Zr (at least 99.9% pure, 800 K) was studied experimentally, and its thermal conductivity equals 0.216 W/(cm K).
As measured, LaNa(MoO4)2 (I41/a, scheelite) is found to have a thermal conductivity of 0.022 W/(cm K).